composition & method & diffusion coefficient [cm²/s] \\
\hline
CdTe (intrinsic diffusion, close to melting point, for Cd) & experiment & 1e-07 \\
LaCoO3 (tracer diffusion, for O, 973 K) & experiment & 9.2e-13 \\
Al (chemical diffusion, near 0 at% Zn, for Zn, 603 K) & experiment & 1.84e-11 \\
Cu0.603Ag0.129Au0.268 (fcc, ternary interdiffusion, main coefficient, Au as solvent, for Ag, 998 K) & experiment & 3.1e-10 \\
Pd0.36Au0.42Ag0.22 (partial (direct) coefficient in ternary alloy, Pd as dependent component, for Ag, 898 K) & experiment & 1.63e-13 \\
Fe0.74Cr0.26 (ferrite, Fe-25% Cr, taken as weight percent, for Cr, 1173 K) & experiment & 1.3e-10 \\
Cr9.5Ni20.4Co70 (fcc, ternary interdiffusion, main coefficient, Co as solvent, solvent-fixed frame, for Cr, 1573 K) & experiment & 6e-10 \\
ZnWO4 (for Cd, 1223 K) & experiment & 1.6e-10 \\
Si (for Cu, 1123 K) & experiment & 4e-05 \\
CdTe (for P, 1173 K) & experiment & 1.2e-10 \\
Fe (Im-3m, α, dilute solid solution, for Co, 1073 K) & experiment & 1.9e-12 \\
Ni (for H2, 358 K) & experiment & 1.16e-08 \\
LiOH (for Li, 298 K) & experiment & 7.3e-11 \\
WO3 (film, protons, H content near 0, for H) & experiment & 8e-10 \\
MoSi2 (film, volume diffusion, for As, 923 K) & experiment & 6e-14 \\
Si (for Pt, 873 K) & experiment & 6e-12 \\
Cu (interdiffusion, 7.5-11.8 at.% Ni initially, for Ni, 1223 K) & experiment & 2.1e-10 \\
Cu (polycrystal, for Cu, 1167 K) & experiment & 2.71e-10 \\
Nb (α, for H, 393 K) & experiment & 2e-05 \\
Cr0.62Fe0.38 (α, interdiffusion, for Cr-Fe, 1523 K) & experiment & 1.17e-09 \\
Ti0.9335Mo0.0332Zr0.0333 (Im-3m, bcc, ternary interdiffusion, main coefficient MoMo, Ti as solvent, for Mo, 1373 K) & experiment & 9.79e-10 \\
Si (amorphous, film, hydrogenated a-Si:H, glow discharge deposited, for Fe, 573 K) & experiment & 1e-18 \\
TiN (film, sputtered film on steel, annealed in hydrogen, for Fe, 973 K) & experiment & 5e-16 \\
HgSe (interdiffusion, chalcogen saturated, extrapolated to pure compound, for Cd, 723 K) & experiment & 7e-11 \\